[experimental] InSb (boat grown, est. impurities 4e14 cm-3, 77 K): electron mobility = 620000 cm²/(V s)
[experimental] GaAs (film, 5.2e+14 carriers per cm³, undoped n-type vapour-grown epitaxial layer, Hall, 300 K): electron mobility = 7200 cm²/(V s)
[experimental] ZnSnO3 (film, 1e+20 carriers per cm³, approximate value, Hall): electron mobility = 15 cm²/(V s)
[experimental] Ag (metal, from conductivity times Hall coefficient, Hall): electron mobility = 57 cm²/(V s)